Laboratory data

As measured, Ta (Richardson work function) is found to have a work function of 4.12 eV.